Experiment gives Rh (173 K) a Seebeck coefficient of 1.8 μV/K. Experiment gives Zr (older Pb reference scale, 200 K) a Seebeck coefficient of 8.5 μV/K. Experiment gives Tl2Ba2Ca0.75Y0.25Cu2O8 (ceramic, Tl-2212, nominal cations, 300 K) a Seebeck coefficient of 36 μV/K. Experiments find that FeSi2 (β, n-type, grown from Zn solvent, peak value, approximate, 5e18 cm-3 carriers at 300 K, along [011], 70 K) has a Seebeck coefficient of -2100 μV/K.